Reported measurements

| compound | electron mobility [m²/(V s)], lab-measured |
|---|---|
| Bi0.95Sb0.05 (1.4e+17 carriers per cm³, undoped, single-ellipsoid tensor component mu11, along a, 80 K) | 70 |
| Si (high-quality, intrinsic, 298 K) | 0.14 |
| Hg2.55In0.3Te3 (15 mol% In2Te3 in Hg3Te3, Hall, 298 K) | 0.2 |
| Bi0.95Sb0.05 (0.1 at% Te doped, single-ellipsoid tensor component mu11, along a, 80 K) | 2.7 |
| Sn (grey, 293 K) | 0.2 |
| Bi (along c, 300 K) | 1.9 |
| C (P63/mmc, 2.2e+18 carriers per cm³, graphite, majority electrons, in the basal plane, Hall, 77 K) | 6.4 |
| InP (pure material, approximate) | 0.5 |
| HgSe (5.6e+17 carriers per cm³, Hall, 300 K) | 1.5 |
| InSb (9e+16 carriers per cm³, n-type, 300 K) | 5.5 |